Reported measurements

| formula | diffusion prefactor D0 [cm²/s], measured |
|---|---|
| Fe (for P, 1553 to 1623 K) | 28.3 |
| PbS (S excess, for Pb, 773 to 1073 K) | 2.6e-05 |
| Na2S (in hydrogen, for S, 693 to 1073 K) | 0.0038 |
| Te (for Te, along c) | 130 |
| Fe (for Co, 1073 to 1172 K) | 1.83 |
| V (self-diffusion, for V) | 17 |
| Cu2Te (α, for Ag) | 2.4 |
| Ni0.65Au0.35 (for Ni, 1155 to 1213 K) | 0.005 |